As measured, AlAs is found to have a bulk modulus of 78.1 GPa.

As measured, CaS (Fm-3m, rocksalt) is found to have a bulk modulus of 64 GPa.

SiO2 (P42/mnm, stishovite, isothermal) was studied experimentally, and its bulk modulus equals 314 GPa.

TiO2 (P42/mnm, rutile) was studied experimentally, and its bulk modulus equals 216 GPa.

As measured, Mg2SiO4 (polycrystal, orthorhombic, polycrystal average from single-crystal data, 293 K) is found to have a bulk modulus of 128 GPa.

Mn2SiO4 (Pnma, olivine, adiabatic, 298 K) was studied experimentally, and its bulk modulus equals 128 GPa.

Ag (300 K) was studied experimentally, and its bulk modulus equals 100.7 GPa.

As measured, C (Fd-3m, diamond) is found to have a bulk modulus of 440 GPa.

As measured, KI (low-temperature value, taken as 0 K) is found to have a bulk modulus of 12.7 GPa.

As measured, RbCl (304 K) is found to have a bulk modulus of 16.2 GPa.

GeO2 (quartz) was studied experimentally, and its bulk modulus equals 35 GPa.

As measured, SiO2 (amorphous, fused silica, 298 K) is found to have a bulk modulus of 36.8 GPa.